The bandgap is 5.16 eV for Ca5(PO4)2(SiO4) and 0 eV for Ni2P.